Researchers measured Ar (Fm-3m, fcc) and found that its Debye temperature is 85 K.
Researchers measured Ag and found that its Debye temperature is 225 K.
Researchers measured KBr (Fm-3m, rocksalt, harmonic high-temperature limit, calorimetric) and found that its Debye temperature is 188 K.
When Mo (from lowest temperatures, calorimetric) is measured, the Debye temperature is 445 K.
When NaCl (from elastic constants measured near 0 K, elastic) is measured, the Debye temperature is 322 K.
When SiO2 (amorphous, fused silica) is measured, the Debye temperature is 470 K.
When SiC (α (hexagonal), calorimetric) is measured, the Debye temperature is 1200 K.
When Tb (low-temperature limit (0 K)) is measured, the Debye temperature is 177 K.
Researchers measured GaAs (300 K) and found that its Debye temperature is 360 K.
When AlN (300 K) is measured, the Debye temperature is 988 K.
When YBa2Cu4O8 (Y124, effective value at 100 K, anharmonicity neglected, calorimetric, 100 K) is measured, the Debye temperature is 467 K.
Researchers measured As2O3 (for T near half the Debye temperature, calorimetric) and found that its Debye temperature is 140 K.
When Ag (from room-temperature elastic constants, elastic, 298 K) is measured, the Debye temperature is 215.5 K.
When CuI is measured, the Debye temperature is 180 K.
When CaF2 (Fm-3m, fluorite, calorimetric) is measured, the Debye temperature is 479 K.
Researchers measured Cu (Fm-3m, fcc, from specific heat between θ/2 and θ, calorimetric) and found that its Debye temperature is 310 K.
Researchers measured Nd and found that its Debye temperature is 163 K.
When Pb (approximate) is measured, the Debye temperature is 100 K.
Researchers measured EuSe (calorimetric) and found that its Debye temperature is 180 K.
Researchers measured PdH0.88 (approximate, virtually equal to pure Pd, calorimetric, 1.2 to 4.2 K) and found that its Debye temperature is 275 K.
When Mg (from heat capacity at T near half the Debye temperature, calorimetric) is measured, the Debye temperature is 330 K.
Researchers measured Pr (for T near half the Debye temperature, calorimetric) and found that its Debye temperature is 120 K.
When Zr (limit T to 0 K, calorimetric) is measured, the Debye temperature is 290 K.
Researchers measured NaCl (from measured elastic constants, elastic) and found that its Debye temperature is 320 K.
Researchers measured Al (low-temperature limit, from lattice heat capacity, calorimetric, 0 K) and found that its Debye temperature is 428 K.
Researchers measured V2O3 (calorimetric, 0.4 to 30 K) and found that its Debye temperature is 585 K.
Researchers measured Rb (Im-3m, bcc, low-temperature limit, calorimetric) and found that its Debye temperature is 56 K.
Researchers measured Rb (from data between one third of the Debye temperature and the Debye temperature, resistivity) and found that its Debye temperature is 65 K.
When FeSi (elastic) is measured, the Debye temperature is 680 K.
When Zn (low-temperature value) is measured, the Debye temperature is 327 K.
Researchers measured NaBr (near 0 K, from T^3 law, calorimetric) and found that its Debye temperature is 225 K.
Researchers measured ReO3 (Pm-3m, ReO3 type, elastic, 78 K) and found that its Debye temperature is 544 K.